Reported measurements

composition & method & unit cell \\
\hline
ErMo6Se8 (R-3, rhombohedral, hexagonal axes) & experiment & a = 9.42 Å, c = 11.74 Å \\
Na3AmO4 (powder, Na3UO4 type, cubic) & experiment & a = 4.757 Å \\
Ti (Im-3m, β, bcc (A2), 1173 K) & experiment & a = 3.3 Å \\
NaBr (Fm-3m, NaCl structure) & experiment & a = 5.94 Å \\